composition	bulk modulus (lab-measured) [GPa]
NaI (cubic, from single-crystal elastic constants, 295 K)	16.1
Fe3O4 (Fd-3m, magnetite, inverse spinel, isothermal, equation of state)	180
Ti (80 K)	109.5
CaCO3 (R-3c, calcite)	74.8